Reported measurements

Q: What cohesive energy has been measured for Se (enthalpy of formation of gaseous atoms at 298 K, 298 K)?
A: 223.4 kJ/mol.

Q: What cohesive energy has been measured for Al (enthalpy of sublimation)?
A: 326 kJ/mol.

Q: What cohesive energy has been measured for Nb (heat of sublimation at 25 C, 298 K)?
A: 722.2 kJ/mol.

Q: What cohesive energy has been measured for CuS (298 K)?
A: 670.2 kJ/mol.

Task: give the experimental result for Ta (enthalpy of atomization from standard state, 298 K).
Answer: cohesive energy 782 kJ/mol

Q: What cohesive energy has been measured for As (atomisation enthalpy at 298 K from standard-state element, 298 K)?
A: 302.5 kJ/mol.

Task: give the experimental result for SiO2 (P6422, β-quartz, enthalpy of atomisation from thermochemical data, 873 K).
Answer: cohesive energy 1859 kJ/mol

Task: give the experimental result for PbCrO4 (atomisation enthalpy at 298 K, 298.15 K).
Answer: cohesive energy 2519.2 kJ/mol

Q: What cohesive energy has been measured for Ag (Fm-3m, fcc, enthalpy of formation of the gas at 298.15 K, 298.15 K)?
A: 284.55 kJ/mol.

Task: give the experimental result for Ni (enthalpy of atomisation).
Answer: cohesive energy 429.7 kJ/mol

Q: What cohesive energy has been measured for Al (enthalpy of atomization at room temperature, 298 K)?
A: 326 kJ/mol.

Q: What cohesive energy has been measured for KI?
A: 527 kJ/mol.